Values from experiment

In the laboratory, GaAs (3e+19 carriers per cm³, doping density 3e19 cm-3) shows a hole mobility of 40 cm²/(V s).
In the laboratory, SnSe (film, orthorhombic, p-type from Sn vacancies, c-axis textured MBE film on mica, highest value, in the basal plane, Hall) shows a hole mobility of 34 cm²/(V s).
According to lab measurements, GaAs (F-43m, zincblende, undoped, 298 K) has a hole mobility of 400 cm²/(V s).
In the laboratory, SiC (P63mc, 4H, p-type layer, Al-implanted, conventional furnace annealed 1800 °C/5 min, 298 K) shows a hole mobility of 14 cm²/(V s).
In the laboratory, CuGaSe2 (film, 1.6e+21 carriers per cm³, single source evaporated, degenerate p-type, Hall) shows a hole mobility of 0.35 cm²/(V s).
According to lab measurements, InP (lightly doped, 300 K) has a hole mobility of 150 cm²/(V s).
According to lab measurements, C (film, diamond, B-doped CVD layer, 6.4e16 cm-3 boron, Hall, 290 K) has a hole mobility of 1620 cm²/(V s).
According to lab measurements, GaAs (typical bulk value, 298 K) has a hole mobility of 400 cm²/(V s).
In the laboratory, PbSe (approximate, 290 K) shows a hole mobility of 1200 cm²/(V s).
According to lab measurements, ZnTe (film, 2.6e+16 carriers per cm³, zincblende, polycrystalline, 1 at.% Cu, annealed 450 C, Hall, 298 K) has a hole mobility of 18 cm²/(V s).
According to lab measurements, Al0.4Ga0.6N (film, 6.3e+18 carriers per cm³, p-type, Mg-doped, selective co-doping, 298 K) has a hole mobility of 1 cm²/(V s).
In the laboratory, Sb2Se3 (orthorhombic, 300 K) shows a hole mobility of 45 cm²/(V s).
According to lab measurements, GaAs (1.2e+18 carriers per cm³, p-type, 297 K) has a hole mobility of 162 cm²/(V s).
In the laboratory, Si (Fd-3m, diamond, lattice mobility, 300 K) shows a hole mobility of 471 cm²/(V s).
In the laboratory, RhSb3 (1e+19 carriers per cm³, skutterudite, 298 K) shows a hole mobility of 1000 cm²/(V s).
According to lab measurements, InAs (pure material, 300 K) has a hole mobility of 460 cm²/(V s).
In the laboratory, InSb (F-43m, zincblende, 300 K) shows a hole mobility of 850 cm²/(V s).
In the laboratory, FeSi2 (film, 8e+18 carriers per cm³, β, p-type, epitaxial film, Hall, 298 K) shows a hole mobility of 128 cm²/(V s).
In the laboratory, AgSbTe2 (Fm-3m, NaCl type) shows a hole mobility of 140 cm²/(V s).
According to lab measurements, ZnSe (film, p-type, N-doped epilayer, hole density 2.20e17 cm-3 at 293 K, Hall, 77 K) has a hole mobility of 147.1 cm²/(V s).
In the laboratory, CdTe (near-intrinsic impurity level, 300 K) shows a hole mobility of 100 cm²/(V s).
In the laboratory, Hg0.8Cd0.2Te (n-type material, approximate, 77 K) shows a hole mobility of 700 cm²/(V s).
According to lab measurements, ZnO (1e+17 carriers per cm³, p-type, Li-doped) has a hole mobility of 2.44 cm²/(V s).
According to lab measurements, PbTe (approximate, 298 K) has a hole mobility of 930 cm²/(V s).